Experimental results

As measured, Si (cubic, from elastic constants, polynomial fit at zero pressure, 298 K) is found to have a bulk modulus of 97.6 GPa.